In the laboratory, Ta55Rh45 (amorphous) shows a resistivity of 199 μΩ cm.
According to lab measurements, Ni (400 K) has a resistivity of 11.78 μΩ cm.
In the laboratory, Sn (99.95% pure, 293 K) shows a resistivity of 11.5 μΩ cm.
In the laboratory, Fe0.942Si0.058 (Fe-3 wt% Si lamination) shows a resistivity of 50 μΩ cm.